Values from experiment

[experimental] TiB2 (hexagonal, 298 K): elastic constant C55 = 250 GPa
[experimental] Mg2SiO4 (forsterite, ambient value from straight-line refit to 6 GPa, 298 K): elastic constant C55 = 81.2 GPa
[experimental] Co2SiO4 (500 K): elastic constant C55 = 61.9 GPa
[experimental] BaSO4 (barite, 298 K): elastic constant C55 = 28 GPa
[experimental] SiO2 (coesite, 298 K): elastic constant C55 = 73 GPa
[experimental] CaCO3 (aragonite, 298 K): elastic constant C55 = 25.64 GPa
[experimental] HIO3 (orthorhombic, 298 K): elastic constant C55 = 21.93 GPa
[experimental] P (black phosphorus, axis 1 armchair, 3 layer normal): elastic constant C55 = 11.5 GPa
[experimental] KAlSi3O8 (microcline feldspar, 298 K): elastic constant C55 = 23.8 GPa
[experimental] Li2GeO3 (orthorhombic, 293 K): elastic constant C55 = 50 GPa
[experimental] Al2SiO5 (andalusite, 298 K): elastic constant C55 = 88 GPa
[experimental] Co2SiO4 (400 K): elastic constant C55 = 62.9 GPa
[experimental] Si (sample axes, axes 1 and 2 not cube axes): elastic constant C55 = 76.9 GPa
[experimental] KAlSi3O8 (monoclinic, monoclinic, unique axis along z): elastic constant C55 = 36.1 GPa
[experimental] Mg2SiO4 (forsterite, 298 K): elastic constant C55 = 81.2 GPa
[experimental] Cd (hexagonal, 300 K): elastic constant C55 = 19.85 GPa
[experimental] Ba2NaNb5O15 (orthorhombic): elastic constant C55 = 66 GPa
[experimental] SnF2 (monoclinic, Cartesian axes 1 along a, 2 along b, 293 K): elastic constant C55 = 12.93 GPa